Reported measurements

As measured, NaCN (rock-salt) is found to have a unit cell of a = 5.84 Å.
Li2MnHfF8 (I-4, Li2CaUF8 type) was studied experimentally, and its unit cell equals a = 5.05 Å, c = 10.3 Å.
FeSb (NiAs type) was studied experimentally, and its unit cell equals a = 4.07 Å, c = 5.14 Å.
As measured, Ag3Co(CN)6 (trigonal) is found to have a unit cell of a = 7.03 Å, c = 7.13 Å.
As measured, WC (powder, cubic) is found to have a unit cell of a = 4.22 Å.
C (diamond) was studied experimentally, and its unit cell equals a = 3.57 Å.
As measured, ZrS3 is found to have a unit cell of b = 3.62 Å, c = 8.98 Å.
As measured, K2TcCl6 (Fm-3m, K2PtCl6 type) is found to have a unit cell of a = 9.89 Å.